ScRu2 | experimental | superconducting temperature 2.2 K
HoMo6S8 (Chevrel phase, superconductivity suppressed below 0.69 K by ferromagnetic order) | experimental | superconducting temperature 1.2 K